By experiment, one obtains for TiO2 (at 1000 nm, thin-film databook value) a refractive index of 2.3.
By experiment, one obtains for Sn2P2S6 (at 632.8 nm, middle principal value, 298 K) a refractive index of 3.0256.
Measurements on Y0.74Nb0.26O1.76 (ceramic, at 587.6 nm) yield a refractive index of 2.1.
Measurements on Mn (at 590 nm) yield a refractive index of 2.59.